{"formula": "Pb0.45Ca0.55Fe0.5Nb0.2Ta0.3O3 (ceramic, perovskite, mean over mixed Fe/Nb/Ta B site, for B-O)", "source": "experimental", "bond length [Å]": 1.9693}
{"formula": "LiGaGe (P63mc, for Ga-Ge)", "source": "experimental", "bond length [Å]": 2.53}
{"formula": "Sc4Mn4Si7 (I4/mmm, Zr4Co4Ge7 type, for Mn-Mn)", "source": "experimental", "bond length [Å]": 2.61}
{"formula": "RbTiOPO4 (shortest bond, Ti2 site (Ti2-OT1), for Ti-O)", "source": "experimental", "bond length [Å]": 1.746}
{"formula": "Zn3(BO3)2 (C2/c, monoclinic, B(1)-O(3), for B-O)", "source": "experimental", "bond length [Å]": 1.37}
{"formula": "CeB6 (Pm-3m, CaB6 type, for Ce-B)", "source": "experimental", "bond length [Å]": 3.051}
{"formula": "Nb6F15 (Im-3m, within Nb6 cluster, for Nb-Nb)", "source": "experimental", "bond length [Å]": 2.8}
{"formula": "CuBr2(NH3)2 (β, cubic, for Cu-N)", "source": "experimental", "bond length [Å]": 2.034}
{"formula": "Na2S2 (P-62m, α, Na2O2 type, for S-S)", "source": "experimental", "bond length [Å]": 2.13}
{"formula": "Se (hexagonal, A8 type, for Se-Se)", "source": "experimental", "bond length [Å]": 2.35}
{"formula": "Zn(NH3)4Mo(O2)4 (I-4, for Zn-N)", "source": "experimental", "bond length [Å]": 2.05}
{"formula": "RuP4 (h (triclinic), average over the six metal-P bonds, for Ru-P)", "source": "experimental", "bond length [Å]": 2.367}